Values from experiment

Measurements on TiB2 (293 to 1033 K) yield a linear thermal expansion coefficient of 6.39 10⁻⁶/K.
Measurements on VC (293 to 2473 K) yield a linear thermal expansion coefficient of 9.6 10⁻⁶/K.
By experiment, one obtains for Te (293 to 373 K) a linear thermal expansion coefficient of 16.8 10⁻⁶/K.
Measurements on Ce0.9Ca0.1O1.9 (323 to 1173 K) yield a linear thermal expansion coefficient of 14 10⁻⁶/K.